Measured properties

composition	resistivity (experimental) [μΩ cm]
MnTa4S8 (layered crystal, 298 K)	190
Ni (273 K)	6.5
Nd0.6Sr0.4CoO3 (Pnma, ceramic, orthorhombic GdFeO3-type perovskite, total conductivity in air, metallic composition, oxygen content 3-delta, 1073 K)	666.36
Pt0.798Ir0.202 (composition converted from weight percent)	31
Mn (I4/mmm, γ, 273 K)	39.2
Cu (commercial purity, min. 99.90% Cu, 293 K)	1.7
Sn (73 K)	2.6
Ti2AlN (residual resistivity ratio 8.6, 300 K)	25